Measured properties

Ni3Mn (ordered alloy, for Mn) was studied experimentally, and its ordered moment equals 3.2 μB.

Lu2Fe14B (Fe5 site (16k1), for Fe, 77 K) was studied experimentally, and its ordered moment equals 2.8 μB.

As measured, NpAs (Fm-3m, for Np, 4.2 K) is found to have an ordered moment of 2.5 μB.

Lu2Fe14B (4e site, for Fe, 77 K) was studied experimentally, and its ordered moment equals 1.7 μB.